Reported measurements

XeF3SbF6 (monoclinic) by measurement -> unit cell a = 5.394 Å, b = 15.559 Å
TiBe2 (Fd-3m, cubic Laves phase, at low temperature) by measurement -> unit cell a = 6.453 Å